Measurements on Co66.8Fe4.5Ni1.5Nb2.2Si10B15 (amorphous) yield a saturation magnetisation of 0.71 T.
Measurements on Fe97Si3 (polycrystal, isotropic (non-textured)) yield a saturation magnetisation of 2 T.
By experiment, one obtains for Fe2O3 (powder, γ, approximate saturation induction, acicular recording particles) a saturation magnetisation of 0.5 T.
By experiment, one obtains for Mg0.668Mn0.332Fe2O4 a saturation magnetisation of 0.302 T.
Measurements on NiFe2O4 (Fd-3m, spinel) yield a saturation magnetisation of 0.37 T.
By experiment, one obtains for Mg0.95Mn0.19Ni0.4Ti0.4Fe1.06O4 (ceramic, 298 K) a saturation magnetisation of 0.089 T.
By experiment, one obtains for CuFe2O4 (spinel, slow cooled, 0 K) a saturation magnetisation of 0.201 T.
By experiment, one obtains for Co (extrapolated to 0 K, 0 K) a saturation magnetisation of 1.84 T.
By experiment, one obtains for Fe2O3 (γ, inverse spinel) a saturation magnetisation of 0.519 T.
By experiment, one obtains for Ni0.81Fe0.19 (permalloy, nominal composition) a saturation magnetisation of 1 T.
Measurements on FePt (tetragonal, 298 K) yield a saturation magnetisation of 1.43 T.
By experiment, one obtains for Fe50Co50 (saturation flux density, quasi-static, 300 K) a saturation magnetisation of 2.45 T.
By experiment, one obtains for Fe7S8 (monoclinic pyrrhotite, 300 K) a saturation magnetisation of 0.101 T.
Measurements on Fe (saturation flux density, 99.95 wt% Fe commercial ingot) yield a saturation magnetisation of 2.14 T.
By experiment, one obtains for Eu0.65Y2.35Ga1.2Fe3.8O12 (film, garnet) a saturation magnetisation of 0.016 T.
Measurements on CrO2 (P42/mnm, rutile) yield a saturation magnetisation of 0.842 T.
Measurements on Y2Co17 (spontaneous polarisation Js, 298 K) yield a saturation magnetisation of 1.25 T.
By experiment, one obtains for MnFe2O4 (jacobsite) a saturation magnetisation of 0.533 T.
Measurements on Ni (extrapolated to 0 K, 0 K) yield a saturation magnetisation of 0.655 T.
Measurements on Y3Fe4.995Co0.005O12 (Ia-3d, garnet, 293 K) yield a saturation magnetisation of 0.175 T.
By experiment, one obtains for Mn0.61Zn0.35Fe2.04O4 (Fd-3m, spinel, 450 K) a saturation magnetisation of 0.0226 T.
Measurements on Fe (bcc) yield a saturation magnetisation of 2.2 T.
Measurements on Mn0.55Zn0.37Fe2.08O4 (ceramic, hot-pressed, porosity below 0.1%, nominal composition) yield a saturation magnetisation of 0.503 T.
Measurements on Fe0.942Si0.058 (3 wt% Si, saturation induction) yield a saturation magnetisation of 2.01 T.